[lab-measured] TiC: Poisson's ratio = 0.2
[lab-measured] Ni (Fm-3m, polycrystal, fcc, commercial purity, 298 K): Poisson's ratio = 0.31
[lab-measured] MgO (periclase): Poisson's ratio = 0.179
[lab-measured] Cu3Sn (orthorhombic Cu3Ti type): Poisson's ratio = 0.33
[lab-measured] B4C (ceramic, hot pressed, typical value): Poisson's ratio = 0.17
[lab-measured] SiC (ceramic, hot-pressed, dense, <1% foreign phase): Poisson's ratio = 0.16
[lab-measured] Te: Poisson's ratio = 0.23
[lab-measured] C (Fd-3m, polycrystal, diamond, CVD diamond, 300 K): Poisson's ratio = 0.07
[lab-measured] Ta (polycrystal, commercially pure, 298 K): Poisson's ratio = 0.35
[lab-measured] W (bcc, from measured elastic constants, loading along [001], along [001]): Poisson's ratio = 0.28
[lab-measured] LiAlSiO4 (β, from measured elastic constants, load and transverse strain both in basal plane, in the basal plane): Poisson's ratio = 0.14
[lab-measured] Si3N4 (ceramic, hot-pressed, 273 to 1073 K): Poisson's ratio = 0.26